Measured properties

composition	elastic constant C11 (experimental) [GPa]
Bi12GeO20 (cubic)	128
Al (adiabatic, 573 K)	94.1